Measured properties

compound & method & saturation moment per atom [μB] \\
\hline
Pr2Fe6Co8B (magnetization at 20 kOe, 77 K) & experiment & 1.7 \\
Ni2MnGa (tetragonal martensite, 4.2 K) & experiment & 1 \\
MnSi1.7 & experiment & 0.0044 \\
Fe (0 K) & experiment & 2.2 \\
EuO (from low-temperature saturation magnetisation) & experiment & 3.4 \\
CoMnO3 (R-3, ilmenite, extrapolated to 0 K and infinite field, 0 K) & experiment & 0.14 \\
NpNi2 (polycrystal, Laves phase, extrapolated to saturation, 5 K) & experiment & 0.37 \\
PuP (Fm-3m, NaCl type, extrapolated to 0 K) & experiment & 0.39 \\